Experimental results

## KLiSO4 (at 22000 nm, in the basal plane)
Lab-measured results
reflectance: 21 %

## Pd3HgTe3 (at 589 nm, temagamite, R1)
Lab-measured results
reflectance: 54.2 %